Experimental results

LaCl3 (hexagonal, 298 K) | measured | formation enthalpy -1070.7 kJ/mol
UAl3 (cubic, 298 K) | measured | formation enthalpy -114.2 kJ/mol
ZrSi2 | measured | formation enthalpy -158.99 kJ/mol
MnFe2O4 (cubic, 298 K) | measured | formation enthalpy -1228.8 kJ/mol
XeF4 (solid, 298 K) | measured | formation enthalpy -284 kJ/mol
SrH2 (orthorhombic, 298 K) | measured | formation enthalpy -176.7 kJ/mol
AlF3 | measured | formation enthalpy -1510 kJ/mol
PrNi5 (uses interpolated dissolution enthalpy for Pr, 298 K) | measured | formation enthalpy -161 kJ/mol
PtI4 (298 K) | measured | formation enthalpy -66.9 kJ/mol
UO3(H2O) (γ, monoclinic, 298.15 K) | measured | formation enthalpy -1531.4 kJ/mol
Li4UO5 (298.15 K) | measured | formation enthalpy -2639.4 kJ/mol
FeF2 | measured | formation enthalpy -686 kJ/mol
CuZn (long-range disordered) | measured | formation enthalpy -15.4 kJ/mol
BN (c-BN (cubic), 298 K) | measured | formation enthalpy -266.8 kJ/mol
HgCl2 (298 K) | measured | formation enthalpy -228.4 kJ/mol
YbH2 | measured | formation enthalpy -182 kJ/mol
FeMoO4 (298 K) | measured | formation enthalpy -1075 kJ/mol
Gd2O3 (B-type) | measured | formation enthalpy -1815 kJ/mol
CuN3 | measured | formation enthalpy 279.07 kJ/mol
Fe2B (298 K) | measured | formation enthalpy -71.13 kJ/mol
K2GeF6 (298 K) | measured | formation enthalpy -2603 kJ/mol
HgF (298 K) | measured | formation enthalpy -246.2 kJ/mol
RbF (298 K) | measured | formation enthalpy -557.7 kJ/mol
MoO3 (nonstoichiometric compound, 298 K) | measured | formation enthalpy -745.6 kJ/mol